Laboratory data

According to lab measurements, Tl0.86Ba1.3La0.7CuO4.63 (polycrystal, after O2 annealing at 350 C) has a superconducting temperature of 38 K. In the laboratory, CuS2 shows a superconducting temperature of 1.5 K. According to lab measurements, La1.85Sr0.15Cu0.995Ni0.005O4 (powder) has a superconducting temperature of 36 K. According to lab measurements, Tl2Ba2Ca2Cu3O10 (Tl-2223, maximum for class) has a superconducting temperature of 122 K. In the laboratory, Re (P63/mmc, A3) shows a superconducting temperature of 1.7 K. In the laboratory, Bi2Pb (tetragonal) shows a superconducting temperature of 4.2 K. According to lab measurements, Nb3Ge (film, A15, midpoint, sputtered at 975 C table temperature, contains some disordered second phase) has a superconducting temperature of 22 K. In the laboratory, Na2CsC60 (sc) shows a superconducting temperature of 11 K.